GaP's forbidden gap is about 2.26 eV. Li3AlP2 is a semiconductor. Its forbidden gap is approximately 2.75 eV.